Experimental results

Experiments find that MgAl2O4 (Fd-3m, spinel, 313 K) has a linear thermal expansion coefficient of 5.9 10⁻⁶/K. Experiments find that HfO2 (monoclinic, 99.1% purity, 0.8% ZrO2, along c, 673 to 873 K) has a linear thermal expansion coefficient of 12.2 10⁻⁶/K. Experiments find that AlN (ceramic, sintered with yttria, >98.5% purity, 298 to 673 K) has a linear thermal expansion coefficient of 4.3 10⁻⁶/K. Experiment gives Al2O3 (R-3c, sapphire, along a, 298 K) a linear thermal expansion coefficient of 5 10⁻⁶/K. Experiment gives Nb2Be17 (polycrystal, 300 to 589 K) a linear thermal expansion coefficient of 11.3 10⁻⁶/K. Experiment gives BaY2F8 (monoclinic, along c, 300 K) a linear thermal expansion coefficient of 19.4 10⁻⁶/K. Experiments find that LiAlSiO4 (β-eucryptite, one third of unit-cell volume expansion, 293 to 1073 K) has a linear thermal expansion coefficient of -0.6 10⁻⁶/K. Experiments find that AlN (P63mc, ceramic, wurtzite, 298 to 673 K) has a linear thermal expansion coefficient of 4.3 10⁻⁶/K.